Values from experiment

GeS2 (amorphous) was studied experimentally, and its density equals 2.69 g/cm³. As measured, FeS2 (marcasite, specific gravity of natural mineral) is found to have a density of 4.887 g/cm³. As measured, AlF3 (R32, hexagonal, calculated from unit cell) is found to have a density of 3.197 g/cm³. As measured, KBr (873 K) is found to have a density of 2.543 g/cm³. As measured, Ga(NH4)(SO4)2(H2O)12 (cubic) is found to have a density of 1.777 g/cm³. NbO2F was studied experimentally, and its density equals 4 g/cm³. As measured, PH4Br (P4/nmm, powder, tetragonal) is found to have a density of 2.37 g/cm³. PbSe (300 K) was studied experimentally, and its density equals 8.15 g/cm³.